| formula | density [g/cm³], experimental |
|---|---|
| Ca3(PO4)2 (R-3m, tuite) | 3.47 |
| K2S3O6 (orthorhombic) | 2.304 |
| Mn2SiO4 (olivine, 298 K) | 4.128 |
| Na2H2P2O7(H2O)6 (monoclinic) | 1.848 |